Task: give the experimental result for Ta (polycrystal, zero coverage limit, for CO2, 298 K).
Answer: heat of adsorption 750 kJ/mol

Q: What heat of adsorption has been measured for Nb (standard enthalpy, third-law analysis assuming mobile adsorption, for Cm, 1899 K)?
A: 454 kJ/mol.